Experimental results

[experimental] Fe7(Se0.90Te0.10)8 (intensity-weighted average over all sites, for Fe, 128 K): hyperfine field = 22 T
[experimental] FeOOH (feroxyhite (δ'), for Fe, 298 K): hyperfine field = 42 T
[experimental] Lu2Fe14B (4c site, for Fe, 298 K): hyperfine field = 24 T
[experimental] FeSn1.95Sb0.05 (for Fe, 300 K): hyperfine field = 11 T
[experimental] FeOOH (δ', for Fe, 295 K): hyperfine field = 47 T
[experimental] Fe2O3 (R-3c, hematite, bulk, for Fe, 80 K): hyperfine field = 54 T
[experimental] Fe80B20 (amorphous, mean of distribution, metallic glass, for Fe, 298 K): hyperfine field = 25 T
[experimental] Fe0.5Co0.5 (Im-3m, disordered bcc (A2), disordered alloy, for Fe, 298 K): hyperfine field = 35 T